Reported measurements

- InP (F-43m, zincblende): unit cell (experimental) a = 5.87 Å
- Li2SiS3 (metastable orthorhombic): unit cell (experimental) a = 11.44 Å, b = 6.61 Å, c = 6.49 Å
- Ba3FeRu2O9 (P63/mmc, 6H perovskite): unit cell (experimental) a = 5.72 Å, c = 14.07 Å
- TiCu4 (Au4Zr type): unit cell (experimental) b = 4.34 Å
- Cu2CdGeSe4 (I-42m, α, stannite type): unit cell (experimental) a = 5.75 Å
- TeO2 (paratellurite, tetragonal): unit cell (experimental) a = 4.81 Å, c = 7.61 Å
- Al2Cu (θ', tetragonal): unit cell (experimental) a = 4.04 Å, c = 5.8 Å
- NiSi2 (Fm-3m, fluorite): unit cell (experimental) a = 5.39 Å